| composition | formation enthalpy [kJ/mol], measured |
|---|---|
| Ce2O3 (hexagonal, α, 298.15 K) | -1796.2 |
| KAlSi3O8 (adularia, 298 K) | -3853 |
| TaC (cubic, 298 K) | -143.1 |
| LiCl (Fm-3m, B1, 298.15 K) | -408.27 |
| KNO3 (298 K) | -493 |
| Mn(NO3)2 (298 K) | -576 |
| Co(NH3)6Br3 | -1050.6 |
| HfB2 (298 K) | -329 |
| ReO2 (298 K) | -448.9 |
| SrCl2 (298 K) | -828.9 |
| TeCl4 (298.15 K) | -323.8 |
| Al2O3 (298 K) | -1670.5 |
| P4O10 (relative to red phosphorus, 298 K) | -2942 |
| BeCl2(NH3)4 (298.15 K) | -1089.5 |
| FeO (298 K) | -265 |
| Pb3O4 (red, 298 K) | -735.2 |
| P (red, relative to white phosphorus, 298 K) | -17 |
| AlZr | -85 |
| ReO2 | -425 |
| CaSO4(H2O)0.5 (298 K) | -1578 |
| MgNi2 (P63/mmc, MgNi2 type (C36), 298 K) | -55.3 |
| HgS (F-43m, β (metacinnabar, zincblende), 298 K) | -53.9 |
| Al2O3 (γ, 298 K) | -1653 |
| MgBr2 (P-3m1, hexagonal, 298.15 K) | -524.26 |
| Cu2S (orthorhombic, 298 K) | -79.5 |
| ZrO2 (298 K) | -1097.5 |
| YAlO3 (perovskite, 298 K) | -1813.4 |
| CoSeO3(H2O)2 (298.15 K) | -1115.6 |
| KBO2 (R-3c, 298 K) | -994.96 |
| Li2SO4 (II) | -1434.4 |
| OsSe2 (298.15 K) | -120.1 |
| Na2S2O5 | -1478 |